[measured] K0.5Na0.5NbO3 (film, at 10 kHz, zero dc field, polycrystalline sol-gel film on Si/SiO2/TiO2/Pt, tensile stress, 298 K): static permittivity = 161
[measured] RbTiOPO4 (orthorhombic, effective value): static permittivity = 13
[measured] Ca4.85Zn0.15Ta2TiO12 (ceramic, at microwave frequency (about 4 GHz)): static permittivity = 37
[measured] KAlSi3O8 (microcline, natural mineral): static permittivity = 6.9
[measured] SiO2 (amorphous, film): static permittivity = 4.1
[measured] HfO2 (film, approximate, gate dielectric film): static permittivity = 17
[measured] ZnO (hexagonal (6mm), in the basal plane): static permittivity = 9.2
[measured] Ge (p-type, net acceptors 3e16 cm-3): static permittivity = 16
[measured] TiO2 (P42/mnm, rutile, natural mineral, high frequency, along c): static permittivity = 173
[measured] Ba4.2Sm7.3Nd1.9Ti18O54 (ceramic, at about 3 GHz, 298 K): static permittivity = 80
[measured] YAlO3 (ceramic, at microwave frequency): static permittivity = 16
[measured] CaCu2Nb2O8 (ceramic, at microwave frequency): static permittivity = 12
[measured] La0.22Zr0.78O2 (film, at 1 MHz, annealed film): static permittivity = 12
[measured] LiNbO3 (clamped (constant strain), along c): static permittivity = 29
[measured] K0.9Ba0.1Ga1.1Ge2.9O8 (ceramic, at 12 GHz): static permittivity = 5.9
[measured] BaSm2Ti4O12 (ceramic, approximate, microwave frequency): static permittivity = 70
[measured] Ba4Sm1.8667Nd7.4667Ti17.1Sn0.9O54 (ceramic, at 3.9 GHz): static permittivity = 80
[measured] Ba3.5PbNd9Ti18O54 (ceramic, at microwave frequencies): static permittivity = 91
[measured] ZnO (point group 6mm, in the basal plane): static permittivity = 8.3
[measured] K2SO4 (orthorhombic, static; macro axis, along b): static permittivity = 5.1
[measured] KCl (table mostly at 300 K): static permittivity = 4.8
[measured] LaAlO3 ((110) face, at 10 GHz): static permittivity = 24
[measured] KAlSi3O8 (orthoclase (adularia), radio frequency, along c): static permittivity = 4.5
[measured] CaNiSi2O6 (C2/c, ceramic, monoclinic C2/c, at 8-12 GHz, corrected for porosity): static permittivity = 8.3
[measured] NH4H2PO4 (tetragonal, unclamped, along c): static permittivity = 15
[measured] BaTi4O9 (ceramic, microwave, at 4.5 GHz): static permittivity = 38
[measured] Y2O3 (film): static permittivity = 17
[measured] BaTiO3 (ceramic, hydrothermal powder, sintered at 1200 C, grain size 2.1 um, 293 K): static permittivity = 3300
[measured] Ba2NaNb5O15 (constant strain (clamped), at 20-100 MHz, along c): static permittivity = 30
[measured] Be3Al2Si6O18 (beryl, at 0.01 MHz, along c, 298 K): static permittivity = 6.1
[measured] Pb0.88Sn0.12Te (Fm-3m, rocksalt, at low temperature, approximate): static permittivity = 2500
[measured] Al2O3 (at 8.5 GHz, 300 K): static permittivity = 9.5